formula & method & heat of fusion [kJ/mol] \\
\hline
Ni & experiment & 18 \\
NaF (cubic) & experiment & 33 \\
ReOF4 & experiment & 14 \\
NaNCS (orthorhombic) & experiment & 18 \\
Sn (tetragonal) & experiment & 7 \\
Bi & experiment & 11 \\
NiO & experiment & 54 \\
Na & experiment & 2.6 \\
Fe (δ) & experiment & 14 \\
KNO3 & experiment & 11 \\
Cd0.616Cu0.384 (δ) & experiment & 9.7 \\
HCN (I) & experiment & 8.4 \\